[experimental] Sc2O3 (298 K): heat capacity = 94 J/(mol K)
[experimental] Nb (labelled Cv in source, 300 K): heat capacity = 25 J/(mol K)